{"formula": "AuI (273 K)", "source": "lab-measured", "heat capacity [J/(mol K)]": 54.8}
{"formula": "Si3N4 (ceramic, hot-pressed, fully dense)", "source": "lab-measured", "heat capacity [J/(mol K)]": 98}
{"formula": "Re (298 K)", "source": "lab-measured", "heat capacity [J/(mol K)]": 25.49}
{"formula": "K (Im-3m, bcc, 298.15 K)", "source": "lab-measured", "heat capacity [J/(mol K)]": 29.28}
{"formula": "Gd2O3", "source": "lab-measured", "heat capacity [J/(mol K)]": 100}
{"formula": "Na5Al3F14 (P4/mnc, chiolite, 298.15 K)", "source": "lab-measured", "heat capacity [J/(mol K)]": 454.01}
{"formula": "BN", "source": "lab-measured", "heat capacity [J/(mol K)]": 19.9}
{"formula": "PbO (yellow form, 298.15 K)", "source": "lab-measured", "heat capacity [J/(mol K)]": 48.53}
{"formula": "Be (293 K)", "source": "lab-measured", "heat capacity [J/(mol K)]": 15.9}
{"formula": "YCl3 (298 K)", "source": "lab-measured", "heat capacity [J/(mol K)]": 92}
{"formula": "NaCl (Fm-3m, rock salt (B1), 298 K)", "source": "lab-measured", "heat capacity [J/(mol K)]": 49.69}
{"formula": "YbF3 (298 K)", "source": "lab-measured", "heat capacity [J/(mol K)]": 94.56}
{"formula": "Rh2O3 (298 K)", "source": "lab-measured", "heat capacity [J/(mol K)]": 103.83}
{"formula": "NaCl (298 K)", "source": "lab-measured", "heat capacity [J/(mol K)]": 49.92}
{"formula": "CaSiO3 (pseudo-wollastonite, 298 K)", "source": "lab-measured", "heat capacity [J/(mol K)]": 86.48}
{"formula": "ZnSO4 (298 K)", "source": "lab-measured", "heat capacity [J/(mol K)]": 99.2}